Band gap
- Rh2Ga9: 0 eV
- vanadium-gallium (V3Ga): 0 eV